Reported measurements

Experiment gives NaCl (rocksalt) a heat capacity of 50.84 J/(mol K).

Experiments find that Ir (fcc, 298 K) has a heat capacity of 25.9 J/(mol K).

Experiments find that SiO2 (quartz, 298 K) has a heat capacity of 44.602 J/(mol K).

Experiment gives CsClO4 (298 K) a heat capacity of 108.4 J/(mol K).

Experiment gives Nb a heat capacity of 27 J/(mol K).

Experiment gives Si3N4 a heat capacity of 88.2 J/(mol K).

Experiment gives RbF (Fm-3m, rock salt, 300 K) a heat capacity of 50.72 J/(mol K).

Experiments find that CoO (from 298-1800 K data, 298.15 K) has a heat capacity of 52.7 J/(mol K).